| composition | highest zone-centre phonon [cm⁻¹], experimental |
|---|---|
| BaZnF4 (A1 LO mode, 300 K) | 483 |
| Na0.12K0.88TaO3 (LO4 mode, 10 K) | 819 |
| SrTiO3 (Pm-3m, cubic perovskite, LO, F1u mode) | 804 |
| TbPO4 (I41/amd, zircon, highest Raman-active mode, B1g internal; 11 of 12 expected Raman modes observed, 298 K) | 1050 |
| CsN3 (I4/mcm, azide antisymmetric stretch (nu3), infrared active) | 2020 |
| KCoF3 (Pm-3m, cubic perovskite, LO mode, B-F stretching) | 500 |
| Zr91Sc16Y2O209 (t' (tetragonal), highest Raman-active mode) | 637 |
| AlN (P63mc, wurtzite, E1(LO), 300 K) | 911 |